Reported measurements

ZnO (film, 7.3e+17 carriers per cm³, p-type, As-doped by diffusion from GaAs substrate) | experimental | hole mobility 1.24 cm²/(V s)
Si (high purity, 298 K) | experimental | hole mobility 500 cm²/(V s)
GaN (film, 2e+16 carriers per cm³, p-type, Mg-doped, electron-beam irradiated) | experimental | hole mobility 8 cm²/(V s)
InAs (F-43m, zincblende, carrier density below 1e15 cm-3, 300 K) | experimental | hole mobility 480 cm²/(V s)
Si (intrinsic, purest form, drift, 300 K) | experimental | hole mobility 450 cm²/(V s)
ZnSiAs2 (I-42d, 1e+16 carriers per cm³, p-type, grown from stoichiometric melt, Hall, 298 K) | experimental | hole mobility 22 cm²/(V s)
InSb (relatively pure samples, Hall, 300 K) | experimental | hole mobility 1100 cm²/(V s)
Ga2O3 (amorphous, film, 3.2e+14 carriers per cm³, Cu-doped, p-type, sample 2, Hall) | experimental | hole mobility 0.259 cm²/(V s)